As2S3 (amorphous, bulk glass, type B) | measured | Knoop hardness 109 kgf/mm²
MgO (Irtran 5) | measured | Knoop hardness 640 kgf/mm²
Cr (Im-3m, (111) face, bcc, along [1-10]) | measured | Knoop hardness 108 kgf/mm²
CrB2 (100 g load) | measured | Knoop hardness 1700 kgf/mm²
BeO (hexagonal, 100 g load) | measured | Knoop hardness 1300 kgf/mm²
GaP (F-43m, sphalerite, 25 g load) | measured | Knoop hardness 945 kgf/mm²
MgF2 (polycrystal, hot-pressed) | measured | Knoop hardness 640 kgf/mm²
CaO (cubic) | measured | Knoop hardness 600 kgf/mm²
As2S3 (amorphous, 298 K) | measured | Knoop hardness 109 kgf/mm²
ZnS | measured | Knoop hardness 200 kgf/mm²
Ca5(PO4)3F (apatite) | measured | Knoop hardness 500 kgf/mm²
Al2SiO4F2 (topaz, approximate value) | measured | Knoop hardness 1500 kgf/mm²
W2C (100 g load) | measured | Knoop hardness 2150 kgf/mm²
ThO2 (500 g load) | measured | Knoop hardness 640 kgf/mm²
Tl6SeI4 (P4/mnc) | measured | Knoop hardness 72 kgf/mm²
KBr (Fm-3m) | measured | Knoop hardness 6 kgf/mm²
Ce2(SO4)3(H2O)9 (P63/m, in the basal plane) | measured | Knoop hardness 118 kgf/mm²
CaSO4(H2O)2 (gypsum) | measured | Knoop hardness 30 kgf/mm²
As2S3 (amorphous) | measured | Knoop hardness 180 kgf/mm²
NaNO3 (200 g load) | measured | Knoop hardness 19 kgf/mm²
KBr (200 g load) | measured | Knoop hardness 6 kgf/mm²
TiO (cubic) | measured | Knoop hardness 1300 kgf/mm²
Cu (Fm-3m, (001) face, fcc, along [110]) | measured | Knoop hardness 34 kgf/mm²
Fe (Im-3m, (001) face, bcc, along [110]) | measured | Knoop hardness 183 kgf/mm²
BeAl2O4 (Pnma, olivine, approximate) | measured | Knoop hardness 2000 kgf/mm²
Al2O3 (sapphire, load-independent, synthetic sapphire) | measured | Knoop hardness 1170 kgf/mm²
Al2O3 (R-3c, ceramic, corundum, 1923 K) | measured | Knoop hardness 80 kgf/mm²
HfC (ceramic, 100 g load, 298 K) | measured | Knoop hardness 2900 kgf/mm²
MgO (Fm-3m, (001) face, rocksalt, along [110]) | measured | Knoop hardness 780 kgf/mm²
Cr23C6 (cubic) | measured | Knoop hardness 1650 kgf/mm²
HfC (cubic) | measured | Knoop hardness 2900 kgf/mm²
Pu2C3 (cubic) | measured | Knoop hardness 700 kgf/mm²